The conduction band of Ba0.5Sr0.5Nb2O6 lies about 3.4 eV above its valence band. BaZnSnSe4's band gap is about 1.88 eV. Consider Ba2BiInSe5, which has a band gap of 1.4 eV. Another example is BaCrO4, with a band gap of 2.63 eV.